Q: What density has been measured for NaH2PO4H2O (orthorhombic)?
A: 2 g/cm³.

Q: What density has been measured for ScPO4(H2O)2 (kolbeckite)?
A: 2.4 g/cm³.

Q: What density has been measured for B (293 K)?
A: 2.5 g/cm³.

Q: What density has been measured for AlN (ceramic, 99.3% dense, plasma activated sintered)?
A: 3.2 g/cm³.

Q: What density has been measured for SiO2 (amorphous, vitreous, 273 K)?
A: 2.2 g/cm³.

Task: give the experimental result for KAl3Si3O10(OH)2 (muscovite, pigment, from specific gravity).
Answer: density 2.9 g/cm³

Q: What density has been measured for Pb0.05Sn0.95Te (Fm-3m, NaCl structure)?
A: 6.6 g/cm³.

Task: give the experimental result for Pb8O2Zn(OH)6(S2O3)4 (redmondite, calculated from X-ray cell).
Answer: density 5.8 g/cm³